Experimental results

Task: give the experimental result for Cu5Zn8 (I-43m, γ brass, Cu5Zn8 type).
Answer: unit cell a = 8.86 Å

Q: What unit cell has been measured for Zr0.98Nd0.02SiO3.99 (I41/amd, ceramic, zircon)?
A: a = 6.602 Å, c = 5.979 Å.

Q: What unit cell has been measured for ZrP2O7 (Pa-3)?
A: a = 8.245 Å.

Task: give the experimental result for AlAsO4 (P3121, α-quartz structure, 173 K).
Answer: unit cell a = 5.022 Å, c = 11.215 Å

Q: What unit cell has been measured for Ba(Yb0.5Pa0.5)O3 (perovskite, (NH4)3FeF6 structure)?
A: a = 8.678 Å.

Q: What unit cell has been measured for BaCuO2 (film, infinite-layer, epitaxial on SrTiO3)?
A: c = 4.08 Å.

Task: give the experimental result for PtTe2 (hexagonal).
Answer: unit cell a = 4.018 Å, c = 5.212 Å

Task: give the experimental result for Na4K3Mg(CrO4)B24O39(OH)(H2O)12 (P-31c, iquiqueite).
Answer: unit cell a = 11.637 Å, c = 30.158 Å

Q: What unit cell has been measured for PrSF (P4/nmm, powder, PbFCl type)?
A: a = 3.96 Å.

Task: give the experimental result for CaNa2(SO4)2 (glauberite).
Answer: unit cell a = 10.129 Å, b = 8.306 Å, c = 8.533 Å

Q: What unit cell has been measured for KErP4O12 (β)?
A: a = 7.79 Å, b = 12.27 Å, c = 10.52 Å.

Task: give the experimental result for Fe (bcc).
Answer: unit cell a = 2.865 Å

Q: What unit cell has been measured for EuRu2Ge2 (I4/mmm, CeAl2Ga2 type)?
A: a = 4.276 Å, c = 10.204 Å.

Task: give the experimental result for Al5Fe2 (monoclinic).
Answer: unit cell a = 9.91 Å, b = 10.811 Å, c = 8.824 Å

Task: give the experimental result for Co(CN)2(H2O)3.
Answer: unit cell a = 10.12 Å

Q: What unit cell has been measured for Bi2Sr2CaCu2O8 (Bi-2212, average structure of incommensurate modulated crystal)?
A: a = 5.39 Å, b = 5.4 Å, c = 30.6 Å.

Task: give the experimental result for Zn2GaTe3Cl (cubic).
Answer: unit cell a = 6.032 Å

Task: give the experimental result for SeCl4 (monoclinic).
Answer: unit cell a = 16.46 Å, b = 9.73 Å, c = 14.93 Å

Task: give the experimental result for UO2Br2 (P41212, tetragonal).
Answer: unit cell a = 8.864 Å, c = 5.909 Å

Q: What unit cell has been measured for Ti (P63/mmc, hcp)?
A: a = 2.951 Å, c = 4.697 Å.

Task: give the experimental result for (PbS)1.14(NbS2)2 (monoclinic misfit layer, NbS2 sublattice).
Answer: unit cell a = 3.32 Å, b = 5.781 Å, c = 36.042 Å

Q: What unit cell has been measured for KSH (Fm-3m, β (B1), above 440 K)?
A: a = 6.6 Å.

Q: What unit cell has been measured for (NH4)2CrO4?
A: c = 7.664 Å.

Q: What unit cell has been measured for Sn24P19.3Cl0.25I7.75 (Pm-3n, type-I clathrate)?
A: a = 10.948 Å.

Task: give the experimental result for VSi2 (P6222, C40).
Answer: unit cell a = 4.572 Å, c = 6.373 Å

Task: give the experimental result for Ti0.66Zr0.22Hf0.12 (ω).
Answer: unit cell a = 4.76 Å, c = 2.899 Å

Task: give the experimental result for CrSb (NiAs type).
Answer: unit cell a = 4.118 Å, c = 5.471 Å

Q: What unit cell has been measured for DyRu3B2 (P6/mmm, hexagonal CeCo3B2 type)?
A: c = 3.016 Å.

Task: give the experimental result for CaAl2Si7O18(H2O)7 (stellerite).
Answer: unit cell a = 13.625 Å, b = 18.284 Å, c = 17.85 Å

Q: What unit cell has been measured for CaHCl (P4/nmm, PbFCl type)?
A: a = 3.851 Å, c = 6.861 Å.

Q: What unit cell has been measured for Fe0.53Ni0.47 (fcc)?
A: a = 3.58 Å.

Task: give the experimental result for Ti0.507Co0.493 (cubic TiCo).
Answer: unit cell a = 2.997 Å